Values from experiment

compound, source, Seebeck coefficient [μV/K]
"Mg2Si0.3Sn0.7 (2.3e+20 carriers per cm³, n-type, doped, as-sintered; carrier density derived from Seebeck via single parabolic band model, 298 K)", measured, -109
"YB6 (polycrystal, hot-pressed, values corrected to or at zero porosity, 298 K)", measured, -0.5
"Rb (Im-3m, bcc, 273 K)", measured, -9.2
ZrC (298 K), measured, -12.7
Au (273 K), measured, 1.6
Tl (300 K), measured, 0.3
NdB6, measured, 0.4
"V6O11 (metallic phase, above the metal-insulator transition)", measured, -10
"NbGe2 (polycrystal, hot-pressed)", measured, 12
Pt (300 K), measured, -4.9
"Al62.5Cu24.5Fe13 (quasicrystal, 298 K)", measured, 44
"Bi0.5Sb1.5Te3 (film, 3.8e+19 carriers per cm³, p-type, polycrystalline sputtered film annealed at 300 C, nominal composition (measured Bi 8.9, Sb 30.2, Te 60.9 at.%))", measured, 190.6
TiC (298 K), measured, -10.81
Tl (373 K), measured, -0.41
Pt (273 K), measured, -4.4
"Cr (polycrystal, 900 K)", measured, 19